Task: give the experimental result for La2SnS5 (orthorhombic).
Answer: unit cell b = 7.89 Å

Task: give the experimental result for Ga2S3 (α, monoclinic, ordered).
Answer: unit cell b = 6.41 Å, c = 7.038 Å

Q: What unit cell has been measured for CaSO4 (anhydrite III, hexagonal)?
A: a = 6.99 Å, c = 6.34 Å.

Task: give the experimental result for ErNiAl2 (MgCuAl2 type).
Answer: unit cell a = 4.064 Å, b = 10.06 Å, c = 6.898 Å

Q: What unit cell has been measured for Nd4Ge3S12 (R3c, rhombohedral R3c, hexagonal axes)?
A: a = 19.24 Å, c = 7.98 Å.

Q: What unit cell has been measured for OsP4 (h (triclinic), 298 K)?
A: a = 7.54 Å, b = 7.153 Å, c = 4.718 Å.

Q: What unit cell has been measured for Ho5Co6Sn18 (I41/acd, polycrystal, Tb5Rh6Sn18 type, 298 K)?
A: a = 13.556 Å, c = 27.034 Å.

Q: What unit cell has been measured for Ca4Gd6Si6O24(OH)2 (apatite, hydrothermally synthesized)?
A: a = 9.43 Å, c = 6.89 Å.